## BN (F-43m, 1e+19 carriers per cm³, zincblende, approximate, doping about 1e19 cm-3, 300 K)
Lab-measured results
electron mobility: 30 cm²/(V s)

## FeSi2 (film, 3e+18 carriers per cm³, β, n-type, annealed 900 C for 42 h, 46 K)
Lab-measured results
electron mobility: 6900 cm²/(V s)

## Si (low doping limit, 298 K)
Lab-measured results
electron mobility: 1450 cm²/(V s)

## GaAs (film, 2.6e+14 carriers per cm³, n-type epitaxial layer, Hall, 300 K)
Lab-measured results
electron mobility: 6800 cm²/(V s)

## Hg0.7Cd0.3Te (film, 2e+15 carriers per cm³, n-type, undoped, 3.5 um MOCVD layer on CdTe, Hall, 40 K)
Lab-measured results
electron mobility: 40000 cm²/(V s)

## GaAs (semi-insulating, Cr-doped, Hall, 420 K)
Lab-measured results
electron mobility: 3500 cm²/(V s)

## SiC (F-43m, film, 1.6e+16 carriers per cm³, 3C, undoped n-type CVD epilayer on Si(100), Hall, 298 K)
Lab-measured results
electron mobility: 637 cm²/(V s)

## SnSe2 (P-3m1, polycrystal, CdI2 type, n-type, ball-milled, before Ag doping, 298 K)
Lab-measured results
electron mobility: 1.6 cm²/(V s)